Experimental results

compound, source, defect level below the conduction band [meV]
"GaAs (donor level of pair, electron-irradiated and annealed Te-compensated p-type, for Te_As-V_Ga pair)", experimental, 3
"ZnO (shallow donor, electron-irradiated bulk, for Zn interstitial)", experimental, 30
"Si (interstitial double donor, singly ionised Mg+, approximate, for Mg)", experimental, 254
"CdTe (F-43m, zincblende, donor, Cd site, 1s ground state, for In)", experimental, 14
"Ge (donor, ground state 1s(A1), for Sb)", experimental, 10.45
"CdS (double donor, double ionisation (lower level), for Cd interstitial)", experimental, 123
"Ga2O3 (C2/m, film, 1.9e+17 carriers per cm³, β, donor, activation energy at this electron density, for Si)", experimental, 31.2
"SnO2 (donor, Sb on Sn site, approximate, for Sb)", experimental, 30